In the laboratory, NbF5 (298 K) shows a standard entropy of 160.4 J/(mol K).
According to lab measurements, Th3Si5 (hexagonal, 298 K) has a standard entropy of 213.4 J/(mol K).
In the laboratory, Ba(ClO4)2 (298 K) shows a standard entropy of 249 J/(mol K).
In the laboratory, Na2SiO3 (298 K) shows a standard entropy of 110 J/(mol K).
According to lab measurements, HfO2 (monoclinic) has a standard entropy of 59 J/(mol K).
According to lab measurements, MgSO4 (298 K) has a standard entropy of 91.6 J/(mol K).
In the laboratory, NiMoO4 shows a standard entropy of 117.6 J/(mol K).
In the laboratory, CoSO4(H2O)6 (298 K) shows a standard entropy of 368 J/(mol K).
According to lab measurements, NaCl (298 K) has a standard entropy of 72.33 J/(mol K).
According to lab measurements, Cu (from free-energy function at 298.15 K, 298.15 K) has a standard entropy of 33.3 J/(mol K).
In the laboratory, NbCl5 shows a standard entropy of 214 J/(mol K).
According to lab measurements, Zn2TiO4 (298 K) has a standard entropy of 144.77 J/(mol K).